{"formula": "Ni (fcc)", "source": "measured", "thermal conductivity [W/(m K)]": 92.1}
{"formula": "Nd2Ce2O7 (973 K)", "source": "measured", "thermal conductivity [W/(m K)]": 1.57}
{"formula": "Be3Al2Si6O18 (beryl, along a, 298 K)", "source": "measured", "thermal conductivity [W/(m K)]": 4.35}
{"formula": "Bi2Te3 (film, pulsed laser deposited, cross-plane, 298 K)", "source": "measured", "thermal conductivity [W/(m K)]": 1.1}
{"formula": "Ti2AlN (lattice part, total minus Wiedemann-Franz electronic part; more defective sample with RRR 2.8, 298 K)", "source": "measured", "thermal conductivity [W/(m K)]": 11}
{"formula": "Cd (P63/mmc, hcp, 293 K)", "source": "measured", "thermal conductivity [W/(m K)]": 96}
{"formula": "Ni (smoothed by polynomial fit, 298 K)", "source": "measured", "thermal conductivity [W/(m K)]": 91.088}
{"formula": "Au (1000 K)", "source": "measured", "thermal conductivity [W/(m K)]": 270}
{"formula": "CoSb3 (skutterudite, lattice part, 298 K)", "source": "measured", "thermal conductivity [W/(m K)]": 10}
{"formula": "Mg0.167Ni0.167Cu0.167Co0.167Zn0.167Sb0.167O", "source": "measured", "thermal conductivity [W/(m K)]": 1.41}
{"formula": "Hg (solid, 223.15 K)", "source": "measured", "thermal conductivity [W/(m K)]": 27.912}
{"formula": "BaGa4Se7", "source": "measured", "thermal conductivity [W/(m K)]": 0.56}
{"formula": "Rh (573 K)", "source": "measured", "thermal conductivity [W/(m K)]": 137}
{"formula": "Sc (solid at the melting point, 1814 K)", "source": "measured", "thermal conductivity [W/(m K)]": 24.5}
{"formula": "ZrC0.94 (ceramic, 4.3% porosity, 1500 K)", "source": "measured", "thermal conductivity [W/(m K)]": 18}
{"formula": "Tl (pure, 373.15 K)", "source": "measured", "thermal conductivity [W/(m K)]": 41.868}